With a band gap of 1.0 eV, Rb₃Sb is a semiconductor. SbTeI is a semiconductor whose band gap is 1.28 eV. What is the band gap of Sb₂Se₃? It is around 1.2 eV. How wide is the band gap in SbSeI? It's about 1.7 eV.